Experimental results

Cd6Sr (1/1 approximant, Tsai-type) by measurement -> unit cell a = 16.04 Å